E_g(samarium(II) telluride) = 0.63 eV. Samaria is a wide-gap material whose band gap is approximately 5.0 eV.